formula, source, effective paramagnetic moment [μB]
FeF2 (for Fe), measured, 5.56